Ga (orthorhombic, 293 K) | measured | unit cell a = 4.52 Å, b = 7.661 Å, c = 4.526 Å
Yb0.25In0.22Au0.53 (Im-3m, powder, W type, disordered cubic subcell, annealed at 500 C) | measured | unit cell a = 3.428 Å
Ca(BiO)2(CO3)2 (I4/mmm, beyerite) | measured | unit cell a = 3.767 Å, c = 21.69 Å
Pu2RhGa8 (P4/mmm, Ho2CoGa8 type) | measured | unit cell a = 4.316 Å, c = 11.144 Å
AgFeSe2 (tetragonal, 298 K) | measured | unit cell a = 6.58 Å, c = 8.96 Å
Mn2Sn (P63/mmc, Ni2In type) | measured | unit cell a = 4.379 Å, c = 5.486 Å
CuCl (γ) | measured | unit cell a = 5.41 Å
AuCd3 (P63cm, Cu3P type) | measured | unit cell a = 8.147 Å, c = 8.511 Å
TlNO3 (CsCl type, high-temperature form, above 150 C) | measured | unit cell a = 4.31 Å
Mn1.74Cr0.26O3 (cubic high-temperature modification, 298 K) | measured | unit cell a = 9.39 Å
Mg1.2Fe1.6Ti0.2O4 (Fd-3m, polycrystal, spinel, quenched from 900 C) | measured | unit cell a = 8.388 Å
U (polycrystal, α) | measured | unit cell a = 2.848 Å, b = 5.861 Å, c = 4.944 Å
Ca1.99Al2.86Mn0.14Si2.99O12(OH) (zoisite, natural, 298 K) | measured | unit cell a = 16.189 Å, b = 5.562 Å, c = 10.039 Å
Co(NH3)5(H2O)I3 (cubic) | measured | unit cell a = 10.82 Å
Mn3AlC (cubic, fcc metal sublattice with interstitial C) | measured | unit cell a = 3.87 Å
MoS2 (hexagonal) | measured | unit cell a = 3.156 Å, c = 12.304 Å
Tb5Rh6Sn16 (Tb5Rh6Sn16 type) | measured | unit cell a = 13.774 Å
HfB | measured | unit cell a = 4.62 Å
RuGa2 (TiSi2 type, 298 K) | measured | unit cell a = 4.749 Å, b = 8.184 Å, c = 8.696 Å
CeAl3(AsO4)2(OH)6 (R-3m, arsenoflorencite-(Ce), natural sample, some La and Nd on Ce site) | measured | unit cell a = 7.029 Å, c = 16.517 Å
GePtSe | measured | unit cell a = 6.01 Å, b = 6.062 Å, c = 5.982 Å
NaHS3O10 (monoclinic) | measured | unit cell a = 7.074 Å, b = 13.786 Å, c = 8.481 Å
FeTiO3 (ilmenite) | measured | unit cell a = 5.08 Å, c = 14.13 Å
As (ε-As (α-Ga type), stable above 721 K) | measured | unit cell a = 3.62 Å, b = 10.85 Å, c = 4.48 Å
Y0.0332U0.9668Be13 | measured | unit cell a = 10.254 Å
U2Al10Cu7 (R-3m, Th2Zn17 type) | measured | unit cell a = 8.751 Å, c = 12.8 Å
Rb (Im-3m, bcc) | measured | unit cell a = 5.58 Å
Ca4La3Ce3(SiO4)6(OH)2 (P63/m, apatite) | measured | unit cell a = 9.52 Å, c = 7.01 Å
Mn2SnS4 (orthorhombic) | measured | unit cell c = 3.664 Å
CaCl2 (hydrophilite, synthetic) | measured | unit cell a = 6.25 Å, b = 6.44 Å, c = 4.21 Å
Y3Ca4Na3(PO4)6F2 (P63/m, apatite) | measured | unit cell a = 9.344 Å
BaCO3 (Pmcn setting) | measured | unit cell a = 5.329 Å, b = 8.928 Å